{"formula": "Mn(OH)2 (at 589 nm, pyrochroite)", "source": "experimental", "birefringence": 0.04}
{"formula": "H8Na6(MoO4)7(H2O)18 (at 589 nm)", "source": "experimental", "birefringence": 0.03}
{"formula": "CaCO3 (Pnma, aragonite, average value for the natural mineral)", "source": "experimental", "birefringence": 0.153}
{"formula": "SeO2 (at 589 nm)", "source": "experimental", "birefringence": 0.03}
{"formula": "K3Sr3Li2Al4B6O20F (at 1064 nm)", "source": "experimental", "birefringence": 0.06}
{"formula": "PbSO4 (Pnma, at 589 nm, anglesite)", "source": "experimental", "birefringence": 0.021}
{"formula": "SiO2 (quartz, mean value)", "source": "experimental", "birefringence": 0.009}
{"formula": "PbCO3 (at 589 nm, cerussite)", "source": "experimental", "birefringence": 0.274}
{"formula": "CdSe (at 900 nm)", "source": "experimental", "birefringence": 0.0195}
{"formula": "NaCaB5O6(OH)6(H2O)5 (at 589 nm, ulexite)", "source": "experimental", "birefringence": 0.026}
{"formula": "Fe2O3 (R-3c, at 589 nm, hematite, uniaxial negative)", "source": "experimental", "birefringence": 0.28}
{"formula": "YCa4O(BO3)3 (at 1064 nm)", "source": "experimental", "birefringence": 0.041}